formula	heat capacity (experimental) [J/(mol K)]
ZnGa2Se4 (smoothed values, 300 K)	166.6
CoO (just above heat-capacity peak at about 287 K, 297.34 K)	55.52
Be (293 K)	17
Sb (mean over 0-100 C, 273 to 373 K)	25.5
Al (Fm-3m, fcc, 293 K)	24.27
Na2SO4(H2O)10 (solid)	610
ZnS (cubic, 300 K)	45.8
Ce (293 to 373 K)	30